Neon is an insulator with a bandgap of 21.58 eV.

For neodymium ditelluride (NdTe2), $E_g$ = 0.48 eV.